{"formula": "CaO (Fm-3m, cubic, 700 K)", "source": "experimental", "electron mobility [cm²/(V s)]": 8}
{"formula": "SiC (F-43m, 1e+16 carriers per cm³, 3C, n-type, carriers is donor density, 300 K)", "source": "experimental", "electron mobility [cm²/(V s)]": 750}
{"formula": "InN (P63mc, film, 3e+18 carriers per cm³, wurtzite, optical mobility from plasma broadening, using calculated effective mass)", "source": "experimental", "electron mobility [cm²/(V s)]": 1200}
{"formula": "AlSb (bulk, approximate value, 300 K)", "source": "experimental", "electron mobility [cm²/(V s)]": 200}
{"formula": "In2O3 (film, 1.2e+21 carriers per cm³, Sn-doped (ITO), nonirradiated, deposited at 300 C, Hall)", "source": "experimental", "electron mobility [cm²/(V s)]": 56}
{"formula": "GaN (film, 1.1e+19 carriers per cm³, n-type, Si-doped, OMVPE on 6H-SiC, carriers = donor concentration)", "source": "experimental", "electron mobility [cm²/(V s)]": 170}
{"formula": "Ge (bulk, 300 K)", "source": "experimental", "electron mobility [cm²/(V s)]": 3900}
{"formula": "GaAs (F-43m, zinc blende, 300 K)", "source": "experimental", "electron mobility [cm²/(V s)]": 8600}
{"formula": "InSb (peak value)", "source": "experimental", "electron mobility [cm²/(V s)]": 77000}
{"formula": "Bi2Te3 (2.3e+19 carriers per cm³, n-type, in the basal plane, Hall, 300 K)", "source": "experimental", "electron mobility [cm²/(V s)]": 212}
{"formula": "SiC (F-43m, film, 3C, epitaxial on Si(100), 296 K)", "source": "experimental", "electron mobility [cm²/(V s)]": 510}
{"formula": "Ti4O7 (just above the transition near 150 K, 160 K)", "source": "experimental", "electron mobility [cm²/(V s)]": 4}
{"formula": "B0.0175Ga0.9825N (film, MOCVD-grown, resistivity about 1e5 ohm cm)", "source": "experimental", "electron mobility [cm²/(V s)]": 290}
{"formula": "GaSb (film, 9.7e+15 carriers per cm³, Se-doped n-type, apparent carrier density, multi-valley conduction, Hall, 295 K)", "source": "experimental", "electron mobility [cm²/(V s)]": 3200}
{"formula": "CdIn2S4", "source": "experimental", "electron mobility [cm²/(V s)]": 200}
{"formula": "CdTe (5e+14 carriers per cm³, n-type, 298 K)", "source": "experimental", "electron mobility [cm²/(V s)]": 1000}
{"formula": "Bi2Te3 (film, 2.5e+21 carriers per cm³, sputtered columnar-structure film, 298 K)", "source": "experimental", "electron mobility [cm²/(V s)]": 7.5}
{"formula": "Hg0.91Mn0.09Te (1.7e+16 carriers per cm³, optical mobility from free-carrier fit, 77 K)", "source": "experimental", "electron mobility [cm²/(V s)]": 92600}
{"formula": "Ga2O3 (C2/m, 1e+18 carriers per cm³, β, n-type, SnO2 doped, Hall)", "source": "experimental", "electron mobility [cm²/(V s)]": 80}
{"formula": "GaN (film, n-type, before Mn implantation, approximate, Hall, 298 K)", "source": "experimental", "electron mobility [cm²/(V s)]": 600}
{"formula": "GaN (film, 2e+18 carriers per cm³, n-type, undoped (11-20) epitaxial film on sapphire, 5 um thick)", "source": "experimental", "electron mobility [cm²/(V s)]": 130}
{"formula": "Li (Hall)", "source": "experimental", "electron mobility [cm²/(V s)]": 20}
{"formula": "In2O3 (film, 9e+20 carriers per cm³, Sn-doped, spray-deposited, Hall)", "source": "experimental", "electron mobility [cm²/(V s)]": 40}
{"formula": "C (diamond, Hall, 300 K)", "source": "experimental", "electron mobility [cm²/(V s)]": 660}